Experimental results

composition	refractive index (measured)
KAl2(PO4)2OH(H2O)4 (at 589 nm, minyulite, least principal value)	1.5
KAlSi2O6 (at 589 nm, low leucite, tetragonal, along c)	1.5